La0.55Th0.45 (polycrystal, fcc, dilute Ce impurities in this host, host susceptibility subtracted, Curie-Weiss fit, for Ce) | measured | Curie-Weiss temperature -76 K
EuO (insulating, possibly oxygen-rich sample) | measured | Curie-Weiss temperature 81 K
MnS (face-centred cubic) | measured | Curie-Weiss temperature -528 K
Fe3W3N (η-carbide type) | measured | Curie-Weiss temperature 110 K
CrSb (hexagonal, approximate) | measured | Curie-Weiss temperature -1000 K
Na0.6CoO2 (Curie-Weiss fit with temperature-independent term) | measured | Curie-Weiss temperature -142 K
MnS (α, bulk value) | measured | Curie-Weiss temperature -465 K
Dy4Sb3 (I-43d, anti-Th3P4 type) | measured | Curie-Weiss temperature 70 K
MnSe (approximate) | measured | Curie-Weiss temperature -435 K
(Ni0.99Fe0.01)79P13B8 (amorphous, from high-temperature susceptibility, corrected for Ni79P13B8 matrix) | measured | Curie-Weiss temperature 30 K
SmMnO3 (approximate, linear region near 70 K only) | measured | Curie-Weiss temperature -15 K
MnCO3 | measured | Curie-Weiss temperature -40 K
Pb0.904Eu0.096Te (Curie-Weiss fit with diamagnetic host term) | measured | Curie-Weiss temperature -1 K
TbCu4Al8 (I4/mmm, ThMn12 type) | measured | Curie-Weiss temperature -14 K
RbNiCl3 (polycrystal) | measured | Curie-Weiss temperature -100 K
DyAlO3 (powder, Curie-Weiss fit, 310 to 603 K) | measured | Curie-Weiss temperature -40 K
Cu0.948Mn0.052 (annealed spin-glass alloy, Curie-Weiss fit between T0 and 2T0) | measured | Curie-Weiss temperature -6.5 K
LaSrMn0.5Co0.5O4 (powder, K2NiF4 type, Curie-Weiss fit above 600 K) | measured | Curie-Weiss temperature -175 K
MnCO3 (R-3c, trigonal) | measured | Curie-Weiss temperature -64.5 K
FePO4 (trigonal) | measured | Curie-Weiss temperature -60 K
Dy3Ni7B2 | measured | Curie-Weiss temperature 4 K
(Ni0.96Fe0.04)79P13B8 (amorphous, from high-temperature susceptibility, corrected for Ni79P13B8 matrix) | measured | Curie-Weiss temperature 85 K
Dy0.2Ho0.8Al2 | measured | Curie-Weiss temperature 32 K
Eu0.8Gd0.2Te | measured | Curie-Weiss temperature 28 K